| formula | electron mobility [cm²/(V s)], lab-measured |
|---|---|
| SiC (P63mc, 4H, approximate value, along c, 298 K) | 1200 |
| BN (hexagonal) | 50 |